Experimental results

Al (fcc, 99.996% pure) was studied experimentally, and its thermal conductivity equals 222 W/(m K). As measured, ZrB2 (typical value, 373.2 K) is found to have a thermal conductivity of 73 W/(m K). As measured, LiF (isotopically pure 7Li, 77 K) is found to have a thermal conductivity of 150 W/(m K). SiC (ceramic, pressureless sintered, density 3.13 g/cm3, 298 K) was studied experimentally, and its thermal conductivity equals 58.62 W/(m K). U3Si2 (573 K) was studied experimentally, and its thermal conductivity equals 14.7 W/(m K). Ga2O3 (β, along [001], 298 K) was studied experimentally, and its thermal conductivity equals 17.9 W/(m K). As measured, Ag (800 K) is found to have a thermal conductivity of 389 W/(m K). As measured, ThO2 (ceramic, 373 K) is found to have a thermal conductivity of 10.47 W/(m K). As measured, Pt (173 K) is found to have a thermal conductivity of 75.93 W/(m K). As measured, CeS (cubic) is found to have a thermal conductivity of 7.96 W/(m K). Al (99.5% pure, 373 K) was studied experimentally, and its thermal conductivity equals 218 W/(m K). As measured, BeO (ceramic, 99.5% pure substrate, density 2.88 g/cm3, 773 K) is found to have a thermal conductivity of 75 W/(m K). Al0.99447Mn0.00553 (at solidus, along solidification direction, 932 K) was studied experimentally, and its thermal conductivity equals 215 W/(m K). As measured, Bi0.52Sb1.48Te2.88Se0.12 (lattice part, p-type, Te doped, 298 K) is found to have a thermal conductivity of 1 W/(m K). W (2000 K) was studied experimentally, and its thermal conductivity equals 103 W/(m K). Cu4.0Mo6S8 (Chevrel phase, total, 950 K) was studied experimentally, and its thermal conductivity equals 2 W/(m K). Rh was studied experimentally, and its thermal conductivity equals 149 W/(m K). Tc (hexagonal) was studied experimentally, and its thermal conductivity equals 51 W/(m K). Cd (293 K) was studied experimentally, and its thermal conductivity equals 90.86 W/(m K). As measured, AlN (ceramic, circuit-board substrate) is found to have a thermal conductivity of 100 W/(m K). Gd3Ga5O12 (garnet, 300 K) was studied experimentally, and its thermal conductivity equals 9 W/(m K). CoSb3 (skutterudite, minimum of total conductivity, approximate temperature, 673 K) was studied experimentally, and its thermal conductivity equals 4 W/(m K). TiO2 (P42/mnm, rutile, bulk, 1073 K) was studied experimentally, and its thermal conductivity equals 3.4 W/(m K). As measured, LiYb0.25Y0.75F4 (along a, 120 K) is found to have a thermal conductivity of 5.59 W/(m K).